Values from experiment

- Na3PO4(H2O)12 (P-3c1): unit cell (experimental) a = 11.91 Å, c = 12.69 Å